SrAlSi has a band gap of 0 eV. It is a metal.

SrBi2Nb2O9 has a band gap of 3.43 eV.